Laboratory data

## NbTe2 (C2/m, monoclinic, distorted octahedral)
Measured results
density: 7.37 g/cm³

## YBa2Cu3O6.91
Measured results
density: 6.381 g/cm³

## B4C (ceramic, bulk density)
Measured results
density: 2.51 g/cm³

## HfC (cubic face-centered)
Measured results
density: 12.65 g/cm³

## As2O3 (P21/c, claudetite)
Measured results
density: 4.15 g/cm³

## Mg (hcp, 873 K)
Measured results
density: 1.622 g/cm³

## Co3B (orthorhombic)
Measured results
density: 8.13 g/cm³

## CdTe (zincblende, 300 K)
Measured results
density: 5.8 g/cm³